Laboratory data

Measurements on Ce2(OH)4SO4(H2O)2 (powder) yield a unit cell of a = 16.8 Å, b = 3.89 Å, c = 6.39 Å.

By experiment, one obtains for CdRbP3O9 (P-6c2, benitoite type) a unit cell of a = 6.86 Å, c = 10.21 Å.

By experiment, one obtains for Ag6SnS4Br2 (orthorhombic) a unit cell of a = 6.67 Å, b = 7.82 Å, c = 23.14 Å.

Measurements on ZrRuP (Co2P type, 298 K) yield a unit cell of a = 6.42 Å, b = 7.32 Å, c = 3.86 Å.

By experiment, one obtains for Li2B4O7 (tetragonal) a unit cell of a = 9.48 Å, c = 10.29 Å.

Measurements on Na2Mg(SO4)2(H2O)4 (bloedite) yield a unit cell of a = 11.13 Å, b = 8.25 Å, c = 5.54 Å.

By experiment, one obtains for Nb2O5 (H, 298 K) a unit cell of c = 19.35 Å.

Measurements on Pr2Ni7 (R-3m, powder, Gd2Co7 type) yield a unit cell of a = 5.01 Å, c = 36.64 Å.

Measurements on Tm(Rh0.85Ru0.15)4B4 (I41/acd, LuRu4B4 type) yield a unit cell of a = 7.46 Å, c = 14.85 Å.

By experiment, one obtains for CoCl2 (R-3m, C19) a unit cell of a = 3.56 Å, c = 17.44 Å.

Measurements on CsUF7 (Fm-3m) yield a unit cell of a = 5.51 Å.

By experiment, one obtains for NaTaO3 (perovskite, cubic or pseudocubic cell) a unit cell of a = 3.89 Å.

By experiment, one obtains for KAuBr4(H2O)2 a unit cell of a = 9.58 Å, b = 12.01 Å, c = 8.48 Å.

By experiment, one obtains for TlGaSe2 (monoclinic) a unit cell of a = 10.75 Å, b = 10.75 Å, c = 15.56 Å.

By experiment, one obtains for Cu (polycrystal, mechanically ground surface, commercial-purity copper M1) a unit cell of a = 3.62 Å.

By experiment, one obtains for Mg6Cr2(OH)16CO3(H2O)4 a unit cell of a = 6.19 Å, c = 46.47 Å.